Values from experiment

As measured, ZnF2 (P42/mnm, rutile, adiabatic, Hill average from single-crystal elastic constants, 296 K) is found to have a bulk modulus of 105.15 GPa.
ReO3 (isothermal, linear P-V fit below 0.5 GPa) was studied experimentally, and its bulk modulus equals 200 GPa.
Pd (Fm-3m, fcc) was studied experimentally, and its bulk modulus equals 189 GPa.
Fe was studied experimentally, and its bulk modulus equals 179.5 GPa.
NaF (polycrystal, cubic, isotropic average from single-crystal data, 293 K) was studied experimentally, and its bulk modulus equals 49 GPa.
NH4Cl (solid, from single-crystal elastic constants, cubic, 300 K) was studied experimentally, and its bulk modulus equals 18.2 GPa.
SrF2 (80 K) was studied experimentally, and its bulk modulus equals 74 GPa.
CaF2 was studied experimentally, and its bulk modulus equals 74.5 GPa.
BaTiO3 was studied experimentally, and its bulk modulus equals 156 GPa.
Ta (300 K) was studied experimentally, and its bulk modulus equals 200 GPa.
As measured, Cr (298 K) is found to have a bulk modulus of 161.87 GPa.
As measured, Fe3C (ferromagnetic, Vinet fit) is found to have a bulk modulus of 167 GPa.
As measured, PbS (Fm-3m, NaCl type, mean cation polyhedral modulus, equals crystal's by symmetry) is found to have a bulk modulus of 48 GPa.
PbI2 was studied experimentally, and its bulk modulus equals 15.3 GPa.
As measured, Na (isothermal, 240 K) is found to have a bulk modulus of 6.48 GPa.
As measured, Na (isothermal, average of several measurements, 195 K) is found to have a bulk modulus of 6.74 GPa.
As measured, La (adiabatic, 293 K) is found to have a bulk modulus of 28 GPa.
Cr2AlC was studied experimentally, and its bulk modulus equals 138 GPa.
CdI2 (P-3m1, CdI2 type, adiabatic, Hill average from single-crystal constants, 298 K) was studied experimentally, and its bulk modulus equals 19 GPa.
As measured, SiO2 (P42/mnm, stishovite, K' fixed at 6, data to 6.1 GPa) is found to have a bulk modulus of 313 GPa.
Lu (adiabatic, 293 K) was studied experimentally, and its bulk modulus equals 48 GPa.
Fe80B20 (amorphous, 293 K) was studied experimentally, and its bulk modulus equals 141 GPa.
As measured, ZrO2 is found to have a bulk modulus of 212 GPa.
As measured, LaF3 (tysonite) is found to have a bulk modulus of 104.9 GPa.